compound & method & work function [eV] \\
\hline
Yb2O3 (apparent (Richardson) work function) & experiment & 2.7 \\
U (β) & experiment & 3.5 \\